## NaLiZrSi6O15 (Cmce, at 589 nm, zektzerite, greatest principal value)
Experimental results
refractive index: 1.584

## K2H(IO3)2Cl (at 1064 nm, least principal value)
Experimental results
refractive index: 1.67

## CoSO4(H2O)7 (at 589 nm, bieberite)
Experimental results
refractive index: 1.47

## ZrS2 (along c)
Experimental results
refractive index: 1.74